Measured properties

compound, source, longitudinal speed of sound [km/s]
"Al (along [100], 293 K)", experimental, 6.29
LiTaO3, experimental, 6.19
CdTe, experimental, 3.08
CdS (300 K), experimental, 4.5
"MgAl2O4 (spinel, along [100], 298 K)", experimental, 9.02
"C (Fd-3m, diamond, along [-4 1 10], 298 K)", experimental, 17.85
Cu0.7Zn0.3, experimental, 4.369
"KI (along [100], 293 K)", experimental, 2.92
ZnS (293 K), experimental, 5.17
B4C, experimental, 14.3
CaMg(CO3)2 (dolomite), experimental, 7.347
Y3Al5O12 (along [110]), experimental, 8.6
"MnSi (along [100], 6.5 K)", experimental, 7.4
"ZnO (hexagonal, along c, 293 K)", experimental, 6.0961
"NaCl (rock salt, along [100])", experimental, 4.78
Pt (298 K), experimental, 4.075
"MgO (Fm-3m, rock salt, Hill average from single-crystal constants, 298 K)", experimental, 9.708
"Mg9(SiO4)4(OH)2 (clinohumite, Hill average of single-crystal elastic constants)", experimental, 8.25
"PbCl2 (orthorhombic, isotropic Hill average from single-crystal constants, 298 K)", experimental, 2.698
"KBr (along [100], 293 K)", experimental, 3.55
"CaMgSi2O6 (diopside, along [100])", experimental, 7.9
Al2O3 (298 K), experimental, 10.8
Al (plate (bulk) velocity), experimental, 6.4
"Mg0.841Fe0.159SiO3 (orthopyroxene (bronzite), natural mineral, isotropic average)", experimental, 7.85